Reported measurements

Researchers measured Rb (solid, extrapolated to melting point) and found that its resistivity is 12 μΩ cm.
Researchers measured Pu (δ, 625 K) and found that its resistivity is 100.4 μΩ cm.
When Cs3Cu8Te10 (p-type metallic, 298 K) is measured, the resistivity is 1100 μΩ cm.
Researchers measured K (Im-3m, bcc, electrical conductivity, 300 K) and found that its resistivity is 7.19 μΩ cm.